## Bi(NO3)3(H2O)5 (298.15 K)
Experimental results
formation enthalpy: -2010 kJ/mol

## Mn2SiO4 (orthorhombic, 298 K)
Experimental results
formation enthalpy: -1730 kJ/mol

## H6(NH4)3Al5(PO4)8(H2O)18 (ammonium taranakite)
Experimental results
formation enthalpy: -18700 kJ/mol

## BaO (298 K)
Experimental results
formation enthalpy: -557 kJ/mol

## Mg(ClO4)2(H2O)6 (298 K)
Experimental results
formation enthalpy: -2440 kJ/mol

## CaAl2Si2O8 (P-1, anorthite, 298.15 K)
Experimental results
formation enthalpy: -4230 kJ/mol

## ZnTe (ZnS type, 298 K)
Experimental results
formation enthalpy: -120 kJ/mol

## CaCl2 (298 K)
Experimental results
formation enthalpy: -801 kJ/mol